Th | experimental | superconducting temperature 1.37 K
YBa2Cu3O6.51 (ortho-II, transition width 2.7 K, aged for oxygen ordering) | experimental | superconducting temperature 55.8 K
SrTiO3 (perovskite, doped by oxygen vacancies, approximate) | experimental | superconducting temperature 0.3 K
YBa2Cu3O7 (film, zero resistance, oxygen-annealed, many a-axis grains) | experimental | superconducting temperature 87.3 K
Pd7P3 (high-temperature, rhombohedral) | experimental | superconducting temperature 1 K
Pt3Ta7 (D8_b) | experimental | superconducting temperature 1.5 K
Bi2Sr2Ca0.5Y0.5Cu2O8 (ceramic) | experimental | superconducting temperature 47 K
GeTe (1.2e+21 carriers per cm³, p-type, approximate) | experimental | superconducting temperature 0.4 K
Nb2(Pd0.6Ir0.4)0.76S5 | experimental | superconducting temperature 8 K
CMo0.75Ta0.25 | experimental | superconducting temperature 8.5 K
AuTh2 | experimental | superconducting temperature 3.08 K
Pd2.2S (cubic, quenched) | experimental | superconducting temperature 1.63 K
Sr4C60 (bco) | experimental | superconducting temperature 4 K
TlSr2CaCu2O7 (approximate; oxygen-deficient, O7-delta) | experimental | superconducting temperature 50 K
La (hexagonal) | experimental | superconducting temperature 5 K
Hg (R-3m, α-Hg) | experimental | superconducting temperature 4.15 K
YBa2Cu3O7 (film, on (100) SrTiO3) | experimental | superconducting temperature 91 K
La0.2Ce0.3Pr0.3Sm0.1Gd0.1OBiS2 (LaOBiS2 type) | experimental | superconducting temperature 3 K
Sr2Sc0.4Ti0.6FeAsO3 (onset) | experimental | superconducting temperature 45 K
YBa2Cu4O8 (ambient pressure) | experimental | superconducting temperature 80 K
Al2Lu (Fd-3m, C15 (Cu2Mg type)) | experimental | superconducting temperature 1.02 K
Bi2Sr2CaCu2O8 | experimental | superconducting temperature 89.5 K
AuZn3 (cubic) | experimental | superconducting temperature 1.21 K
HoNi2B2C (approximate bulk value; reentrant near 5 K) | experimental | superconducting temperature 9 K
Li0.9Mo6O17 (P21/m) | experimental | superconducting temperature 1.9 K
YBa2Cu3O7 (approximate, coated tape) | experimental | superconducting temperature 92 K
Tl2Ba2Ca3Cu4O12 (Tl2234) | experimental | superconducting temperature 112 K
ZrOsAs | experimental | superconducting temperature 8 K
Mo5.25Nb0.75Se8 (hR15) | experimental | superconducting temperature 6.2 K
TlBa2Ca2Cu3O9 (Tl-1223, oxygen content nominal) | experimental | superconducting temperature 120 K
Bi1.84Pb0.34Sr1.97Ca1.97Cu3.06O10 (ceramic, Bi-2223 (110 K phase), tetragonal, zero resistance, nominal starting composition, oxygen content not determined) | experimental | superconducting temperature 107 K
Cr3Ge (Pm-3n, A15, highest reported, composition may deviate from 3:1) | experimental | superconducting temperature 1.2 K